Values from experiment

FeAsS (arsenopyrite) was studied experimentally, and its density equals 6 g/cm³.
As measured, W2C (hexagonal, theoretical) is found to have a density of 17 g/cm³.